Laboratory data

| compound | magnetic order, measured |
|---|---|
| FeNb3S6 (easy axis parallel to c) | antiferromagnetic |
| GdVO3 (perovskite, canted) | antiferromagnetic |
| EuNi2Ge2 | antiferromagnetic |
| URhSi (collinear) | ferromagnetic |
| CeMg (CsCl type) | antiferromagnetic |
| Fe(Pd0.666Au0.333)3 (atomically disordered by quenching and cold plastic deformation) | ferromagnetic |
| YbMnO3 (hexagonal) | antiferromagnetic |
| Mn5Ge3C0.6 (film) | ferromagnetic |
| Fe3(PO4)2(H2O)4 (P21/c, non-collinear, with net moment) | antiferromagnetic |
| LaMn3Cr4O12 (A-site ordered perovskite) | antiferromagnetic |
| La0.38Eu0.29Ca0.33MnO3 (perovskite) | antiferromagnetic |
| FeO (rock-salt, type II fcc order) | antiferromagnetic |
| Mn3.944Zn0.056N0.986 (powder, perovskite type) | ferrimagnetic |
| Zn0.85V0.15O (film) | ferromagnetic |
| La(Fe0.94Co0.06)11.83Al1.17 (Fm-3c, NaZn13 type) | ferromagnetic |
| Pr0.95Mn1.05O3 (powder, with weak ferromagnetic moment) | antiferromagnetic |